## TiS3 (ZrSe3 type, possibly slightly S-deficient, 298 K)
Measured results
unit cell: a = 4.958 Å, b = 3.401 Å, c = 8.778 Å

## Cs2AlP3O10 (monoclinic)
Measured results
unit cell: a = 9.42 Å, b = 9.016 Å, c = 12.258 Å

## Dy2S3 (δ)
Measured results
unit cell: a = 17.496 Å, b = 4.022 Å, c = 10.183 Å

## Cu5FeS4 (Fm-3m, high-temperature cubic bornite, cubic form stable above 228 C)
Measured results
unit cell: a = 5.5 Å

## NiP2 (NiP2 type, monoclinic)
Measured results
unit cell: b = 5.616 Å

## Fe1.8Mn1.2O4 (Fd-3m, spinel)
Measured results
unit cell: a = 8.49 Å

## Cu0.545Pd0.455 (cubic, 298 K)
Measured results
unit cell: a = 2.973 Å

## F (β)
Measured results
unit cell: a = 6.67 Å

## Ta3B4 (orthorhombic)
Measured results
unit cell: a = 3.29 Å, b = 14 Å, c = 3.13 Å

## Ti2AlN (P63/mmc, H phase, hexagonal)
Measured results
unit cell: a = 2.994 Å, c = 13.61 Å

## TiP2O7 (K6_1 type, cubic)
Measured results
unit cell: a = 7.82 Å

## IF5 (monoclinic)
Measured results
unit cell: a = 15.16 Å, b = 6.86 Å, c = 18.2 Å

## GaSb (F-43m, zincblende)
Measured results
unit cell: a = 6.105 Å

## YBa2Cu3O7 (orthorhombic)
Measured results
unit cell: a = 3.83 Å, b = 3.89 Å, c = 11.68 Å

## CsCuVF6 (cubic)
Measured results
unit cell: a = 10.39 Å

## La1.6Sr0.2Sm0.2CuO4 (powder, tetragonal)
Measured results
unit cell: a = 3.767 Å, c = 13.189 Å

## In2(WO4)3
Measured results
unit cell: b = 13.04 Å

## Ni2Mn5Bi4 (F-43m, powder, 293 K)
Measured results
unit cell: a = 12.161 Å

## Cd6Yb (Im-3, cubic 1/1-approximant)
Measured results
unit cell: a = 15.7 Å

## Hg2F2 (I4/mmm, calomel type (D3_1))
Measured results
unit cell: a = 3.66 Å, c = 10.9 Å

## SrF2 (cubic)
Measured results
unit cell: a = 5.792 Å

## NdRu4Sb12 (Im-3, filled skutterudite)
Measured results
unit cell: a = 9.264 Å

## CeO2 (film, 120 nm film on sapphire, strain relaxed)
Measured results
unit cell: c = 5.39 Å

## BaTiO3 (Pm-3m, cubic perovskite, above 120 C)
Measured results
unit cell: a = 4.005 Å

## NiAl (Pm-3m, CsCl type (B2))
Measured results
unit cell: a = 2.886 Å

## LaAs2 (high-temperature LaAs2 type (above 750 C), B2/b setting, gamma = 135.16 deg)
Measured results
unit cell: a = 12.891 Å, b = 9.14 Å, c = 14.45 Å

## OsGe2 (monoclinic, OsGe2 type)
Measured results
unit cell: a = 8.995 Å, b = 3.094 Å, c = 7.685 Å

## FeB (orthorhombic)
Measured results
unit cell: a = 4.053 Å, b = 5.495 Å, c = 2.946 Å

## Yb (P63/mmc, hcp, 541 K)
Measured results
unit cell: a = 3.91 Å, c = 6.403 Å

## Ca2P2O7 (α)
Measured results
unit cell: a = 12.66 Å, b = 8.543 Å, c = 5.315 Å

## Cs2SnS14 (monoclinic)
Measured results
unit cell: a = 6.964 Å, b = 18.66 Å, c = 14.8 Å

## ZrO2 (monoclinic (baddeleyite))
Measured results
unit cell: a = 5.16 Å, b = 5.19 Å, c = 5.3 Å